Reported measurements

- EuO (Fm-3m, rocksalt, approximate value): Curie temperature (experimental) 70 K
- Gd5Si4: Curie temperature (experimental) 335 K
- V0.2Cr2.8S4 (C2/m, monoclinic): Curie temperature (experimental) 5 K
- Gd (doped with about 0.5 at.% Sn): Curie temperature (experimental) 291 K
- Ni74Al16Fe10 (powder, disordered fcc γ, disordered by ball milling, extrapolated from magnetisation at 2 kOe): Curie temperature (experimental) 415 K
- YCo4B: Curie temperature (experimental) 382 K
- Fe1.45Ti0.55O3 (ceramic, ilmenite-hematite solid solution, nominal composition): Curie temperature (experimental) 610 K
- PrKMnMoO6 (P222, orthorhombic double perovskite, spin-canted state below transition): Curie temperature (experimental) 80 K
- Mn3O4 (spinel, Jahn-Teller distorted): Curie temperature (experimental) 43 K
- La0.822Ca0.096K0.043Mn0.974O3: Curie temperature (experimental) 265 K
- Nd0.5Ca0.4Sr0.1MnO3 (ceramic): Curie temperature (experimental) 150 K
- PrMg2 (Fd-3m, C15 Laves phase): Curie temperature (experimental) 9.6 K
- Y2Fe17N3 (approximate value): Curie temperature (experimental) 695 K
- MnAs (NiAs type, first-order transition, on cooling): Curie temperature (experimental) 313 K
- Y2Co13SiB: Curie temperature (experimental) 777 K
- Y2.9Ce0.1Fe5O12 (Ia-3d, powder, garnet, ferrimagnetic Néel temperature): Curie temperature (experimental) 585 K